Measured properties

Researchers measured Fe (Im-3m, bcc, 293 K) and found that its heat capacity is 25 J/(mol K).

Researchers measured BN (r-BN, 300 K) and found that its heat capacity is 21 J/(mol K).

Researchers measured Pr (hexagonal, 298 K) and found that its heat capacity is 27 J/(mol K).

Researchers measured Be and found that its heat capacity is 15 J/(mol K).

Researchers measured Na (Im-3m, bcc, 298 K) and found that its heat capacity is 28 J/(mol K).

When Pt (99.99+% pure, 300 K) is measured, the heat capacity is 25 J/(mol K).

When S (orthorhombic, 298.15 K) is measured, the heat capacity is 22 J/(mol K).

Researchers measured Cu2Sb (mean over 17-100 C, 290 to 373 K) and found that its heat capacity is 77 J/(mol K).

When PbS (mean over 0-100 C, 273 to 373 K) is measured, the heat capacity is 51 J/(mol K).

Researchers measured CaCO3 (calcite, 273 K) and found that its heat capacity is 76 J/(mol K).

Researchers measured SiO2 (amorphous, fused quartz, 295 K) and found that its heat capacity is 44 J/(mol K).

Researchers measured Ag (approximate, 293 K) and found that its heat capacity is 25 J/(mol K).

When Ce (298 K) is measured, the heat capacity is 26 J/(mol K).

Researchers measured Al (mean over range, 273 to 373 K) and found that its heat capacity is 25 J/(mol K).

When InI (Cmcm, 298 K) is measured, the heat capacity is 52 J/(mol K).

When Bi (298 K) is measured, the heat capacity is 25 J/(mol K).